Measured properties

compound, source, electronic permittivity
Ta2O5, lab-measured, 4.8
"AlN (P63mc, wurtzite, in the basal plane)", lab-measured, 4.16
"CdSe (P63mc, wurtzite, along c)", lab-measured, 6
LiCl (table mostly at 300 K), lab-measured, 2.7
"Al2SiO5 (sillimanite, at optical frequencies, along c)", lab-measured, 2.84
InP (cubic), lab-measured, 9.9
"SiC (P63mc, 2H, in the basal plane)", lab-measured, 6.51
"RbI (Fm-3m, rocksalt, long-wavelength electronic)", lab-measured, 2.59
InSb, lab-measured, 16
BaTiO3 (from n squared), lab-measured, 5.8
"GeTe (2e+20 carriers per cm³, p-type)", lab-measured, 35
KI (square of refractive index), lab-measured, 2.65
CsCl, lab-measured, 2.67
CsI (low temperature), lab-measured, 3.09
"TlCl (square of refractive index, labelled sodium D line)", lab-measured, 5
"Al2O3 (corundum, at optical frequencies, natural mineral, in the basal plane)", lab-measured, 3.14
SnS2 (along c), lab-measured, 5.7
KBr (square of refractive index), lab-measured, 2.34
CaF2, lab-measured, 2.06
"AgCl (Fm-3m, NaCl type)", lab-measured, 4.01
"AgGaSe2 (I-42d, in the basal plane, 300 K)", lab-measured, 6.8
"MgO (Fm-3m, rocksalt)", lab-measured, 2.94
ZnS (zincblende), lab-measured, 5
"CdTe (chemically polished, 293 K)", lab-measured, 7.3